{"formula": "Zr0.94Gd0.06Zn2", "source": "measured", "Curie temperature [K]": 20}
{"formula": "Mn4N", "source": "measured", "Curie temperature [K]": 760}
{"formula": "Co2MnTi0.25Sn0.75", "source": "measured", "Curie temperature [K]": 480}
{"formula": "TmFe4B", "source": "measured", "Curie temperature [K]": 590}